Measured properties

Experiments find that NaScF4 (incongruent) has a melting point of 660 °C. Experiment gives CaCl2 a melting point of 773 °C. Experiments find that Li has a melting point of 180.5 °C. Experiment gives Ba2Ge a melting point of 940 °C. Experiment gives B2H6 (P63/mmc) a melting point of -164.8 °C. Experiment gives CuBr2 a melting point of 498 °C. Experiments find that C2N2 has a melting point of -27.8 °C. Experiments find that Dy(NO3)3(H2O)5 has a melting point of 88.6 °C.